Values from experiment

| formula | optical gap [eV], experimental |
|---|---|
| La2Hf2O7 (amorphous, film, indirect, as-grown, transmittance Tauc plot) | 5.18 |
| Zn0.5Mg0.5Ga2O4 (Fd-3m, spinel, direct, from α² extrapolation, optical absorption, 298 K) | 4.75 |
| NiS2 (direct, 300 K) | 0.27 |
| Zn0.6Mg0.4O (P63mc, film, wurtzite, approximate, excitonic absorption edge, barrier layers, optical transmittance, 298 K) | 4.35 |
| SrTiO3 (perovskite) | 3.2 |
| Gd2Ti2S2O5 | 2.1 |
| AgBiS2 (cubic distorted rocksalt, bulk) | 0.9 |
| CdS (film, direct, chemical bath [S]/[Cd] = 5, Tauc plot) | 2.36 |
| CuGaO2 (film, direct allowed plot, sol-gel film with some CuGa2O4 phase, optical transmission, 298 K) | 3.6 |
| SnO (absorption onset, p-type) | 2.9 |
| TiO2 (pristine nanorod array, optical absorption) | 3.0 |
| TlCl (approximate one-photon absorption edge, 77 K) | 3.55 |
| Si3N4 (amorphous, film, CVD film 0.4 um thick on sapphire, optical absorption) | 5.6 |
| ZnS (film, cubic, chemical bath deposited at pH 10.31) | 3.88 |
| Fe2O3 (film, α, annealed, indirect, 150 nm thick, optical absorption) | 2.0 |
| C60 (fcc fullerite, optical absorption edge, approximate) | 1.7 |
| ZrO2 (P21/c, monoclinic) | 5.83 |
| Bi2W2O9 (direct transition assumed, diffuse reflectance Tauc plot) | 2.76 |
| Ca2Ti2O6 (film, pyrochlore, indirect allowed Tauc plot, optical transmittance) | 3.3 |
| K0.3MoO3 (Peierls gap, from optical conductivity peak; onset lower, Kramers-Kronig of reflectivity, along b, 5 K) | 0.2 |
| ZnO (film, Al-doped (2 wt% Al2O3 target), degenerate n-type, sputtered, Tauc plot, 298 K) | 3.54 |
| FeSi2 (β, indirect edge, includes added phonon energy, optical absorption, 298 K) | 0.79 |
| AgBr (powder, UV-vis diffuse reflectance, 298 K) | 2.36 |
| BiSeI (E perpendicular to c, in the basal plane) | 1.32 |
| VO2 (monoclinic, low-temperature semiconducting phase) | 0.7 |
| Ce2O3 (occupied 4f to conduction band, optical) | 2.3 |
| ZnO (film, nominally 8% Al-doped, ZnO/ZnO:Al double layer, sprayed sol-gel, Tauc plot) | 3.1 |
| P (P2/c, violet (Hittorf's) phosphorus, indirect, approximate, diffuse reflectance spectroscopy) | 1.7 |
| CdS (film, hexagonal, approximate, typical of MOCVD films) | 2.4 |
| VO2 (monoclinic M1, insulating phase) | 0.6 |
| CaF2 | 12.1 |
| Ag2S (film, acanthite, chemical bath deposited, annealed in nitrogen at 200-400 C) | 1.36 |